Experimental results

formula	unit cell (experimental)
RuAsS (arsenopyrite type, 298 K)	b = 5.92 Å
DyNi0.7Ga3.3 (I4/mmm, BaAl4 type)	a = 4.156 Å, c = 9.71 Å
Na (P63/mmc, α (hcp, Mg type), phase stable below 36 K)	a = 3.767 Å, c = 6.154 Å
Y3Al5O12 (Ia-3d, powder, garnet, Ce-doped, annealed at 1373 K, crystalline component)	a = 12.044 Å